Reported measurements

Experiment gives PbSc0.285Nb0.285Ti0.43O3 (ceramic, poled, near morphotropic phase boundary) a piezoelectric coefficient d33 of 504 pC/N.
Experiment gives Ba0.98Ca0.02Ti0.94Sn0.06O3 (orthorhombic, with 0.1 wt% HfO2 added) a piezoelectric coefficient d33 of 430 pC/N.
Experiment gives K0.5Na0.5NbO3 (along [001]) a piezoelectric coefficient d33 of 160 pC/N.
Experiment gives BaTiO3 ([111]-poled, engineered domains, neutral walls, domain size 60 um, along [111]) a piezoelectric coefficient d33 of 241 pC/N.
Experiment gives (K0.463Na0.537)0.946Li0.054NbO3 (ceramic, randomly oriented grains) a piezoelectric coefficient d33 of 168 pC/N.
Experiments find that K0.42Na0.52Li0.04Ag0.02Nb0.91Ta0.05Sb0.04O3 (ceramic) has a piezoelectric coefficient d33 of 263 pC/N.
Experiment gives PbZr0.52Ti0.48O3 (film, maximum under dc bias, after poling at 100 C, substrate-clamped sol-gel film, 1 kHz) a piezoelectric coefficient d33 of 130 pC/N.
Experiment gives PbTi0.441Zr0.539Cd0.01W0.01O3 (ceramic, poled) a piezoelectric coefficient d33 of 220 pC/N.
Experiments find that AlN (P63mc, wurtzite, converse effect, printed in pm/V) has a piezoelectric coefficient d33 of 5.6 pC/N.
Experiments find that LiNbO3 (trigonal, 298 K) has a piezoelectric coefficient d33 of 6 pC/N.
Experiments find that (Pb(Zn0.3333Nb0.6667)O3)0.92(PbTiO3)0.08 (poled along pseudocubic [001]) has a piezoelectric coefficient d33 of 2890 pC/N.
Experiments find that BaTiO3 (tetragonal, engineered neutral domains, domain size 14 um, along [111], 298 K) has a piezoelectric coefficient d33 of 289 pC/N.
Experiment gives Bi0.74Pb0.26Fe0.6Zn0.07Ti0.33O3 (ceramic, perovskite, fine-grained, poled) a piezoelectric coefficient d33 of 16 pC/N.
Experiment gives Bi2WO6 a piezoelectric coefficient d33 of 40 pC/N.
Experiment gives ((K0.5Na0.5)0.95Li0.05Nb0.93Sb0.07O3)0.99(CaZrO3)0.01 (ceramic, 001-textured, F001 87%) a piezoelectric coefficient d33 of 310 pC/N.
Experiment gives K0.44Na0.52Li0.04Nb0.86Ta0.10Sb0.04O3 (ceramic, textured, by reactive templated grain growth) a piezoelectric coefficient d33 of 416 pC/N.
Experiment gives Pb0.99Mo0.01Zr0.57Ti0.42O3 (ceramic, sintered in oxygen, poled at 4 MV/m) a piezoelectric coefficient d33 of 131 pC/N.
Experiments find that Pb0.6Ba0.4Nb2O6 (ceramic) has a piezoelectric coefficient d33 of 167 pC/N.
Experiments find that PbTiO3 (tetragonal perovskite, 298 K) has a piezoelectric coefficient d33 of 117 pC/N.
Experiments find that Ba2NaNb5O15 (orthorhombic, 296 K) has a piezoelectric coefficient d33 of 37 pC/N.
Experiments find that Pb(Zn0.3067Nb0.6133Ti0.08)O3 (rhombohedral, poled along the measured direction, along [001]) has a piezoelectric coefficient d33 of 2200 pC/N.
Experiments find that LiTaO3 has a piezoelectric coefficient d33 of 8.59 pC/N.
Experiments find that Pb0.97La0.03Zn0.1Nb0.2Zr0.37Ti0.33O3 (ceramic, perovskite, poled, hot-pressed and annealed at 1250 C, optimised Pb content about 1.5% below stoichiometry) has a piezoelectric coefficient d33 of 715 pC/N.
Experiments find that BaTiO3 (ceramic, hot pressed, approximate) has a piezoelectric coefficient d33 of 485 pC/N.
Experiments find that (K0.4Na0.6Nb0.955Sb0.045O3)0.964(BiFeO3)0.006(Bi0.5Na0.5ZrO3)0.03 (ceramic, R-T phase coexistence, 298 K) has a piezoelectric coefficient d33 of 550 pC/N.
Experiments find that BaTiO3 (4mm) has a piezoelectric coefficient d33 of 85.6 pC/N.
Experiment gives Ba0.917Ca0.083TiO3 (ceramic, tetragonal perovskite, poled ceramic) a piezoelectric coefficient d33 of 149 pC/N.
Experiments find that BaTiO3 (ceramic, tetragonal perovskite, poled ceramic) has a piezoelectric coefficient d33 of 190 pC/N.
Experiments find that Pb(Zn0.2933Nb0.5867Ti0.12)O3 (tetragonal perovskite, poled along measurement direction, along [001]) has a piezoelectric coefficient d33 of 500 pC/N.
Experiment gives PbNb2O6 (ceramic, thickness mode) a piezoelectric coefficient d33 of 85 pC/N.
Experiments find that Pb(NbO3)2 (ceramic, poled) has a piezoelectric coefficient d33 of 90 pC/N.
Experiment gives BaTiO3 (ceramic, poled ceramic, typical) a piezoelectric coefficient d33 of 150 pC/N.